Measured properties

composition & method & Néel temperature [K] \\
\hline
ZnFe2O4 (Fd-3m, spinel) & experiment & 10.6 \\
Cr0.988Al0.012 & experiment & 202 \\